Reported measurements

## Ca3SiO5 (M3, alite, monoclinic superstructure cell)
Lab-measured results
monoclinic angle β: 94.12 °

## Cs5In3As4 (monoclinic)
Lab-measured results
monoclinic angle β: 117.24 °

## K2In2Sb3 (monoclinic)
Lab-measured results
monoclinic angle β: 90.54 °

## Pr3Ge2S8I (monoclinic)
Lab-measured results
monoclinic angle β: 98.453 °

## Ba3BiIr2O9 (6H, monoclinic, low-temperature phase)
Lab-measured results
monoclinic angle β: 91.934 °

## CrRh2Se4 (Cr3S4 type, 298 K)
Lab-measured results
monoclinic angle β: 92.47 °

## Fe24Si4O43(OH)2 (powder, macaulayite, natural mineral, some Al for Fe)
Lab-measured results
monoclinic angle β: 92 °

## FeSO4(H2O)6 (ferrohexahydrite)
Lab-measured results
monoclinic angle β: 98.4 °

## Ca2Fe3(PO4)3O2(H2O)3 (mitridatite)
Lab-measured results
monoclinic angle β: 95.92 °

## Pr2PdGe6 (La2AlGe6 type)
Lab-measured results
monoclinic angle β: 100.39 °

## Ca3Be2(PO4)2(PO3OH)2(H2O)4 (fransoletite)
Lab-measured results
monoclinic angle β: 96.5 °

## Mn(HSO4)2
Lab-measured results
monoclinic angle β: 116 °